Lu (standard enthalpy of atomisation) | measured | cohesive energy 428 kJ/mol
Pr (heat of sublimation) | measured | cohesive energy 356 kJ/mol
S (atomization enthalpy at 0 K, 0 K) | measured | cohesive energy 276 kJ/mol
Re (standard enthalpy of atomization) | measured | cohesive energy 776 kJ/mol
Bi2S3 (enthalpy of atomisation at 298 K, 298.15 K) | measured | cohesive energy 1393.7 kJ/mol
Fe(OH)2 (atomisation enthalpy at 298 K, 298.15 K) | measured | cohesive energy 1918.9 kJ/mol
Ca (enthalpy of atomization from standard state, 298 K) | measured | cohesive energy 178 kJ/mol
Dy (enthalpy of atomisation at 298 K, 298 K) | measured | cohesive energy 297 kJ/mol
Zn (atomisation enthalpy at 298 K, 298 K) | measured | cohesive energy 130.4 kJ/mol
Tc (enthalpy of atomization at room temperature, 298 K) | measured | cohesive energy 661 kJ/mol
Y (atomisation enthalpy at 298 K, 298 K) | measured | cohesive energy 424.7 kJ/mol
Co (enthalpy of atomisation) | measured | cohesive energy 426.7 kJ/mol